TmRh4B4 (P42/nmc, CeCo4B4 type) was studied experimentally, and its Néel temperature equals 0.4 K.

As measured, La2CuO4 (sample-dependent, lowered by slight hole doping) is found to have a Néel temperature of 195 K.

As measured, CaMnO3 (Pnma, orthorhombic perovskite) is found to have a Néel temperature of 123 K.

RuSr2GdCu2O8 (P4/mmm, powder, Ru spin order) was studied experimentally, and its Néel temperature equals 136 K.

UAs2 (P4/nmm, Cu2Sb type) was studied experimentally, and its Néel temperature equals 272.2 K.

As measured, MnAu2 (helical order) is found to have a Néel temperature of 363 K.

Fe0.26W0.74O2.22F0.78 (powder, annealed 45 h at 600 C, disordered) was studied experimentally, and its Néel temperature equals 62 K.

As measured, Tb4Pr (R-3m, ferromagnetic below 30 K) is found to have a Néel temperature of 130 K.

As measured, NdRh2Ge2 is found to have a Néel temperature of 46 K.

As measured, CeCoSi is found to have a Néel temperature of 8.8 K.

PrBa2Cu2.7Fe0.3O6.9 (tetragonal, Cu(2) site order, Fe-doped sample) was studied experimentally, and its Néel temperature equals 325 K.

As measured, CdCr2O4 is found to have a Néel temperature of 9 K.